Reported measurements

In2Se3 (α, 298.15 K) | measured | heat capacity 121.1 J/(mol K)
MnSO4 (298 K) | measured | heat capacity 100.42 J/(mol K)
Pb (moderate temperatures, up to 400 F) | measured | heat capacity 26 J/(mol K)
Y2.7Yb0.3Ga5O12 (Ia-3d, garnet, 10 at% Yb) | measured | heat capacity 358 J/(mol K)
Zr (293 K) | measured | heat capacity 25.4 J/(mol K)
CuO (298 K) | measured | heat capacity 44 J/(mol K)
Y (P63/mmc, hcp, 293 K) | measured | heat capacity 26.4 J/(mol K)
Nb (standard conditions) | measured | heat capacity 24.6 J/(mol K)
Rh (fcc, 298 K) | measured | heat capacity 24.7 J/(mol K)
CaF2 | measured | heat capacity 66.6 J/(mol K)
Tl2Se (298.15 K) | measured | heat capacity 82.2 J/(mol K)
CaCl2(H2O)6 (solid) | measured | heat capacity 319 J/(mol K)
Na2MoO4 (296.35 K) | measured | heat capacity 141.5 J/(mol K)
Na (273 K) | measured | heat capacity 28.39 J/(mol K)
Ti (298 K) | measured | heat capacity 25 J/(mol K)
Mg (cph, 273 to 373 K) | measured | heat capacity 25.03 J/(mol K)
ZrB2 (298 K) | measured | heat capacity 48.6 J/(mol K)
Si | measured | heat capacity 18.77 J/(mol K)
As (gray, 298 K) | measured | heat capacity 24.6 J/(mol K)
CsI (298 K) | measured | heat capacity 51.9 J/(mol K)
CaSO4(H2O)2 (gypsum, mean over 32-212 F, 273 to 373 K) | measured | heat capacity 186 J/(mol K)
V2O5 (298 K) | measured | heat capacity 128 J/(mol K)
Zn (hcp, 300 K) | measured | heat capacity 25.4 J/(mol K)
ZnSO4(H2O) | measured | heat capacity 145.19 J/(mol K)
KCl (Fm-3m, NaCl structure, zero-pressure intercept of linear fit, 298 K) | measured | heat capacity 50.6 J/(mol K)
Hf | measured | heat capacity 25.74 J/(mol K)
Yb (298.15 K) | measured | heat capacity 26.74 J/(mol K)
Fe0.879Si0.121 (polycrystal, rapidly quenched, Fe-6.5 wt% Si, 304 K) | measured | heat capacity 28.1 J/(mol K)
ZrW2O8 (P213, α, 298.15 K) | measured | heat capacity 207.01 J/(mol K)
Si (at about 50 C, 323 K) | measured | heat capacity 21.2 J/(mol K)
Ce (mean over the temperature range, 273 to 373 K) | measured | heat capacity 26.3 J/(mol K)
Fe (mean over range, 273 to 373 K) | measured | heat capacity 25.1 J/(mol K)